YBa2Cu2.91Fe0.09O6.92 (tetragonal 1-2-3) was studied experimentally, and its unit cell equals a = 3.86 Å, c = 11.683 Å. GaPO4 (tetragonal) was studied experimentally, and its unit cell equals a = 4.92 Å, c = 6.87 Å. CaAl2(OH)8(H2O)3.84 (P63/m, CAH10) was studied experimentally, and its unit cell equals a = 16.387 Å, c = 8.279 Å. LiAlO2 (tetragonal) was studied experimentally, and its unit cell equals a = 5.169 Å, c = 6.268 Å. FeS (F-43m, cubic, sphalerite type, slightly Fe-rich, Fe1.03-1.10S) was studied experimentally, and its unit cell equals a = 5.42 Å. As measured, TbB6 (Pm-3m, CaB6 type) is found to have a unit cell of a = 4.1 Å. As measured, Na3Hg (β, rhombohedral, modified Li3Bi) is found to have a unit cell of a = 5.404 Å, c = 13.42 Å. As measured, CaPbO3 (powder, GdFeO3 type) is found to have a unit cell of a = 5.658 Å, b = 5.871 Å, c = 8.132 Å. As measured, BaFCl (P4/nmm, PbFCl type) is found to have a unit cell of c = 7.225 Å. (NH4)2Zn(SO4)2(H2O)6 (Tutton salt) was studied experimentally, and its unit cell equals a = 9.28 Å, b = 12.57 Å, c = 6.25 Å. As measured, W20O58 (long-term heating in vacuo) is found to have a unit cell of a = 12.1 Å, b = 3.78 Å, c = 23.4 Å. As measured, CuTiF6 (R-3, LiSbF6 type) is found to have a unit cell of a = 5.27 Å.